Laboratory data

Task: give the experimental result for Fe0.9235Si0.0765.
Answer: saturation magnetisation 1.95 T

Task: give the experimental result for Co70Fe5Si15B10 (amorphous).
Answer: saturation magnetisation 0.84 T

Task: give the experimental result for Fe0.512Ni0.488 (composition converted from wt% Ni).
Answer: saturation magnetisation 1.6 T

Task: give the experimental result for BaFe12O19 (film, hexaferrite, 50 nm epitaxial film on Al2O3(0001), annealed at 1000 °C).
Answer: saturation magnetisation 0.43 T

Q: What saturation magnetisation has been measured for Ni (along [111], 298 K)?
A: 0.63 T.

Q: What saturation magnetisation has been measured for (MnO)7(MgO)50(Fe2O3)43 (nominal oxide composition, 300 K)?
A: 0.092 T.

Q: What saturation magnetisation has been measured for HoFeO3 (orthorhombic distorted perovskite, weak ferromagnetism of canted antiferromagnet, along c)?
A: 0.0091 T.

Task: give the experimental result for Fe (Im-3m, bcc, 0 K).
Answer: saturation magnetisation 2.2 T